In the laboratory, BiCr0.6Ga0.4O3 (R3c) shows a Néel temperature of 54 K. According to lab measurements, EuTe4 (film, epitaxial MBE film on Si(100), 5000 Oe in plane) has a Néel temperature of 7.1 K. According to lab measurements, Dy (upper limit of helical phase) has a Néel temperature of 178 K. In the laboratory, GdAlO3 shows a Néel temperature of 3.7 K.